Laboratory data

- LiBr (Fm-3m, NaCl type, 298 K): formation enthalpy (measured) -83.9 kcal/mol
- Mg(ClO4)2(H2O)2 (298 K): formation enthalpy (measured) -291.3 kcal/mol
- CaN2O2(H2O)4: formation enthalpy (measured) -405.7 kcal/mol
- Al2O3(H2O) (298 K): formation enthalpy (measured) -479 kcal/mol
- BaWO4 (298 K): formation enthalpy (measured) -407 kcal/mol
- UO3 (298 K): formation enthalpy (measured) -287.7 kcal/mol
- FeS (α, iron-rich pyrrhotite, 298 K): formation enthalpy (measured) -23.9 kcal/mol
- Ba(CNO)2 (cyanate, 298 K): formation enthalpy (measured) -209.9 kcal/mol
- Mn(OH)2 (298 K): formation enthalpy (measured) -166.8 kcal/mol
- TaC0.485 (298 K): formation enthalpy (measured) -22.9 kcal/mol
- TiB2.056 (corrected for C and N impurities, 298 K): formation enthalpy (measured) -76.14 kcal/mol
- Ca2B2O5 (298 K): formation enthalpy (measured) -653.54 kcal/mol
- K2O (298 K): formation enthalpy (measured) -91 kcal/mol
- Nb2N (hexagonal close-packed, 298 K): formation enthalpy (measured) -61.1 kcal/mol
- NaO2 (I, fcc, 298 K): formation enthalpy (measured) -62.1 kcal/mol
- V2O4 (P21/c, monoclinic distorted rutile, 298.15 K): formation enthalpy (measured) -341.2 kcal/mol
- BaTiO3 (298 K): formation enthalpy (measured) -397.6 kcal/mol
- ScBr3 (298 K): formation enthalpy (measured) -179.4 kcal/mol
- Ni2Si (Pnma, δ, orthorhombic): formation enthalpy (measured) -33.6 kcal/mol
- Al4C3 (298 K): formation enthalpy (measured) -47 kcal/mol
- ZrH2 (298 K): formation enthalpy (measured) -38.9 kcal/mol
- CoS2 (cattierite, 298 K): formation enthalpy (measured) -32.1 kcal/mol
- ZrAl2 (298 K): formation enthalpy (measured) -40.8 kcal/mol
- La3H8 (298 K): formation enthalpy (measured) -160 kcal/mol